Measured properties

## HgCl2
Lab-measured results
density: 5.43 g/cm³

## CoSO4 (α, 298 K)
Lab-measured results
density: 3.86 g/cm³

## K2Zr3O7 (pseudocubic, 293 K)
Lab-measured results
density: 4.1 g/cm³

## Fe0.198Ni0.802
Lab-measured results
density: 8.64 g/cm³

## HBO2 (cubic, 298 K)
Lab-measured results
density: 2.486 g/cm³

## Li2Mg2Ge2S6 (calculated from X-ray cell)
Lab-measured results
density: 2.953 g/cm³

## MgCO3 (R-3c, magnesite, 298 K)
Lab-measured results
density: 2.96 g/cm³

## Y
Lab-measured results
density: 4.47 g/cm³

## K2ReF8
Lab-measured results
density: 4.35 g/cm³

## CaPb3Al2Si10O24(OH)6 (wickenburgite)
Lab-measured results
density: 3.85 g/cm³

## Y2O3 (theoretical full density)
Lab-measured results
density: 5.03 g/cm³

## Ba0.98La0.01333TiO3 (powder, tetragonal, X-ray density)
Lab-measured results
density: 6.013 g/cm³

## Cd(CN)2 (cubic, 298 K)
Lab-measured results
density: 2.23 g/cm³

## GaF3
Lab-measured results
density: 4.5 g/cm³

## Na4GeSe4(H2O)14 (monoclinic, calculated from X-ray cell)
Lab-measured results
density: 2.173 g/cm³

## CaB6 (cubic)
Lab-measured results
density: 2.46 g/cm³

## Pb(UO2)4(PO4)2(OH)4(H2O)7 (Cmcm, renardite, calculated from X-ray cell)
Lab-measured results
density: 4.34 g/cm³

## Be2(OH)BO3 (hambergite)
Lab-measured results
density: 2.3663 g/cm³

## Al2O3 (R-3c, corundum, natural yellow sapphire, Ceylon)
Lab-measured results
density: 3.994 g/cm³

## Cr0.875V0.125N (Pmmn, X-ray density, 5 K)
Lab-measured results
density: 6.2 g/cm³

## NbC (directly measured density)
Lab-measured results
density: 7.82 g/cm³

## NH4VO3
Lab-measured results
density: 2.326 g/cm³

## NiIn2S4 (Fd-3m, inverse spinel)
Lab-measured results
density: 4.8 g/cm³

## Mn5(AsO4)2(OH)4 (arsenoclasite)
Lab-measured results
density: 4.16 g/cm³